Measured properties

When Ge (Fd-3m, diamond, along [111]) is measured, the longitudinal speed of sound is 5.54 km/s. Researchers measured WC and found that its longitudinal speed of sound is 6.89 km/s. Researchers measured LiTaO3 (trigonal, Hill average of measured adiabatic single-crystal elastic constants, 298 K) and found that its longitudinal speed of sound is 5.78 km/s. Researchers measured Mg1.81Fe0.19SiO4 (olivine, along a) and found that its longitudinal speed of sound is 9.74 km/s. When Mg3Al2(SiO4)3 (Ia-3d, pyrope (garnet)) is measured, the longitudinal speed of sound is 8.96 km/s. When LiIO3 (along c) is measured, the longitudinal speed of sound is 4.01 km/s. Researchers measured PbMoO4 (I41/a, quasi-longitudinal mode polarized in (001) plane) and found that its longitudinal speed of sound is 4.3 km/s. When Ho (298 K) is measured, the longitudinal speed of sound is 3.04 km/s. When Mg2SiO4 (isotropic average, from elastic constants, 1200 K) is measured, the longitudinal speed of sound is 8.09 km/s. When FeBO3 (trigonal, Hill average from measured single-crystal stiffnesses, 298 K) is measured, the longitudinal speed of sound is 9.385 km/s. When Ce (298 K) is measured, the longitudinal speed of sound is 2.3 km/s. Researchers measured TiO2 (298 K) and found that its longitudinal speed of sound is 9.26 km/s. Researchers measured KCl (Fm-3m, sylvite, bulk (plate) velocity, X-cut, along [100]) and found that its longitudinal speed of sound is 4.38 km/s. Researchers measured V (quasi-isotropic, 298 K) and found that its longitudinal speed of sound is 6.027 km/s. Researchers measured KCl (Fm-3m, rock salt, Hill average of single-crystal elastic constants, 298 K) and found that its longitudinal speed of sound is 3.947 km/s. When Zn (plate (bulk) velocity) is measured, the longitudinal speed of sound is 4.17 km/s. When SnO2 (P42/mnm, polycrystal, rutile) is measured, the longitudinal speed of sound is 7.14 km/s. Researchers measured PbMoO4 (along [001]) and found that its longitudinal speed of sound is 3.67 km/s. Researchers measured Mg3Al2Si3O12 (pyrope, isotropic average from elastic moduli, 298 K) and found that its longitudinal speed of sound is 9.12 km/s. When H2O (polycrystal, ice, natural ice sheet, field measurement, 249.45 K) is measured, the longitudinal speed of sound is 3.84 km/s. When ZnS (sphalerite, isotropic polycrystalline average) is measured, the longitudinal speed of sound is 5.38 km/s. Researchers measured Ti (commercially pure) and found that its longitudinal speed of sound is 6.1 km/s. Researchers measured SiO2 (quartz, x-cut, hypersound at 1 GHz, along a, 140 K) and found that its longitudinal speed of sound is 5.6 km/s. Researchers measured CoF2 (P42/mnm, rutile, isotropic Hill average from single-crystal elastic constants, 298 K) and found that its longitudinal speed of sound is 5.438 km/s.